Laboratory data

- SiC (F-43m, 3C, donor doping 3e16 cm-3, 298 K): breakdown field (lab-measured) 1.4 MV/cm